Measured properties

[experimental] Nb (4s, for Nb): core-level binding energy = 56.4 eV
[experimental] CsI (4d3/2, for I): core-level binding energy = 50.6 eV
[experimental] CuInS2 (film, 3d3/2, for In): core-level binding energy = 452.2 eV
[experimental] CaSb2O6 (P-31m, powder, hexagonal, P-31m, 3d5/2, doped with 2 mol% Mn4+, for Sb): core-level binding energy = 529.3 eV
[experimental] SrMn0.98Fe0.02O3 (P63/mmc, powder, hexagonal, 2p1/2, Mn3+ component, for Mn): core-level binding energy = 653.6 eV
[experimental] MoO3 (powder, α, orthorhombic, 3d3/2, for Mo, 298 K): core-level binding energy = 235.99 eV
[experimental] Au (3d3/2, for Au): core-level binding energy = 2291 eV
[experimental] Si (1s, from valence band top, for Si): core-level binding energy = 1839 eV
[experimental] Tb (3d5/2, for Tb): core-level binding energy = 1243.2 eV
[experimental] Ru (3p3/2, for Ru): core-level binding energy = 461.2 eV
[experimental] KF (F 1s, for F): core-level binding energy = 684.1 eV
[experimental] Ru (M5 edge (3d5/2), for Ru): core-level binding energy = 280 eV
[experimental] C3N4 (powder, graphitic, N 1s, tertiary N-(C)3, adventitious C at 284.6 eV, for N, 298 K): core-level binding energy = 399.9 eV
[experimental] Pt (N5 (4d5/2), for Pt): core-level binding energy = 314 eV
[experimental] Pb (5p1/2, for Pb): core-level binding energy = 106.2 eV
[experimental] VO2 (film, V 2p, component of native passive layer on Ti6Al4V film, overlaps O 1s satellites, for V): core-level binding energy = 515.4 eV
[experimental] Yb (4p3/2, for Yb): core-level binding energy = 346 eV
[experimental] RuO2 (P42/mnm, rutile, bulk-coordinated Ru component, for Ru): core-level binding energy = 280.76 eV
[experimental] SiO2 (2p3/2, for Si): core-level binding energy = 103.3 eV
[experimental] Sn (3d5/2, after Ar+ etching, for Sn): core-level binding energy = 485 eV
[experimental] Ni(OH)2 (film, 1s, fitted component of Ni coating surface, for O): core-level binding energy = 530.8 eV
[experimental] Pr (5p1/2, for Pr): core-level binding energy = 22.3 eV
[experimental] Ag2S (S 2p, C 1s = 285 eV reference, for S): core-level binding energy = 162.7 eV
[experimental] CuInSe2 (3d, p-type, below sputtered-off oxide layer, for Se): core-level binding energy = 53.8 eV
[experimental] K2ReCl6 (4f7/2, for Re): core-level binding energy = 44.2 eV
[experimental] SnO2 (film, 3d3/2, for Sn): core-level binding energy = 496.2 eV
[experimental] CdS (powder, hexagonal, 3d3/2, for Cd): core-level binding energy = 412.06 eV
[experimental] Ti (3p3/2, relative to Fermi level, for Ti): core-level binding energy = 32.6 eV
[experimental] WSe2 (monolayer, 3d5/2, undoped, for Se): core-level binding energy = 55.2 eV
[experimental] SiO2 (1s, referenced to C 1s at 285.0 eV, for O): core-level binding energy = 533.1 eV
[experimental] Zn (3d, for Zn): core-level binding energy = 10.08 eV
[experimental] SmF3 (4f, ionization energy from vacuum level, main peak, for Sm): core-level binding energy = 14.1 eV